Measured properties

NiO (cation vacancies, from temperature dependence of chemical diffusion coefficient, for Ni) | experimental | vacancy migration energy 141.1 kJ/mol
Fe0.615Al0.385 (Pm-3m, B2, activation enthalpy) | experimental | vacancy migration energy 152 kJ/mol